Experimental results

- V2O5: heat of fusion (experimental) 64.5 kJ/mol
- Ca: heat of fusion (experimental) 9.205 kJ/mol
- Ca: heat of fusion (experimental) 9.344 kJ/mol
- SrH2: heat of fusion (experimental) 23 kJ/mol
- Rn: heat of fusion (experimental) 3.3 kJ/mol
- Sm: heat of fusion (experimental) 8.92 kJ/mol
- CdS (given as heat of crystallization): heat of fusion (experimental) 58 kJ/mol
- LiOH (744.3 K): heat of fusion (experimental) 20.96 kJ/mol
- AgCN: heat of fusion (experimental) 11.5 kJ/mol
- NbCl5 (polycrystal): heat of fusion (experimental) 33.878 kJ/mol
- Na2SO4: heat of fusion (experimental) 24.39 kJ/mol
- TlCl (Pm-3m, CsCl type (B2)): heat of fusion (experimental) 16.5 kJ/mol
- Bi: heat of fusion (experimental) 10.1 kJ/mol
- Sb2Se3 (weighted average of three measurements): heat of fusion (experimental) 54.2 kJ/mol
- HNO3(H2O)3 (solid): heat of fusion (experimental) 29.09 kJ/mol
- MoCl4: heat of fusion (experimental) 17 kJ/mol